Values from experiment

compound, source, thermal conductivity [W/(m K)]
"Ho0.5Er0.5PdSb1.05 (F-43m, half-Heusler, 298 K)", lab-measured, 3.1
"MgO (ceramic, rough value, 673 K)", lab-measured, 18